Values from experiment

Measurements on Pb0.8Sn0.2Te (77 K) yield a band gap of 0.1 eV.
By experiment, one obtains for InP (F-43m, zincblende, direct, extrapolated to 0 K, 0 K) a band gap of 1.42 eV.
Measurements on CuIn0.85Ga0.32Se2.22 (film) yield a band gap of 1.11 eV.
By experiment, one obtains for C (Fd-3m, diamond, 0 K) a band gap of 5.6 eV.
Measurements on NaSn18BiTe20 (cubic) yield a band gap of 0.19 eV.
Measurements on Cu3AsSe4 (electrical measurements) yield a band gap of 0.76 eV.
By experiment, one obtains for Bi2O3 (direct, 300 K) a band gap of 2.8 eV.
Measurements on ZnS (approximate) yield a band gap of 3.6 eV.
By experiment, one obtains for AgGaS2 a band gap of 2.68 eV.
By experiment, one obtains for SnTe (β, cubic, direct at L, approximate, depends strongly on carrier concentration) a band gap of 0.19 eV.
By experiment, one obtains for CuInS2 (film, solar cell absorber layer) a band gap of 1.5 eV.
Measurements on GaP0.2As0.8 (polycrystal, 1e+17 carriers per cm³, direct, electroreflectance, 300 K) yield a band gap of 1.67 eV.